Measured properties

composition	thermal conductivity (experimental) [W/(m K)]
Al6Si2O13 (ceramic, mullite, corrected to zero porosity, 1273 K)	3.97
Mo (1273 K)	98.7
ZrO2 (1273 K)	2.17
BiCuSeO (P4/nmm, ZrCuSiAs type, undoped, 298 K)	0.6
Si (high resistivity)	138
Sb (rhombohedral)	25.9
SiO2 (amorphous, fused silica, 298 K)	1.17
Cs (electronic part, phonon-limited, high-temperature value above Debye temperature)	33